- PbS (300 K): hole mobility (experimental) 1000 cm²/(V s)
- Se (hexagonal, 300 K): hole mobility (experimental) 10 cm²/(V s)
- ZnSiAs2 (I-42d, 4.3e+17 carriers per cm³, p-type, doped with 2% Se, Hall, 298 K): hole mobility (experimental) 20 cm²/(V s)
- PbTe (1.7e+19 carriers per cm³, p-type, Au-doped 1.9e-2 at.%, Hall, 300 K): hole mobility (experimental) 490 cm²/(V s)